GaAs (donor, As site, for Se) | measured | defect level below the conduction band 5.79 meV
GaN (donor, from two-electron satellite separation, assignment to Si by energy, for Si, 15 K) | measured | defect level below the conduction band 28.8 meV
TiO2 (I41/amd, polycrystal, anatase, Ti3+, for Ti interstitial) | measured | defect level below the conduction band 500 meV
Si (neutral substitutional double donor, 1s(A1) ground state, for S) | measured | defect level below the conduction band 318.2 meV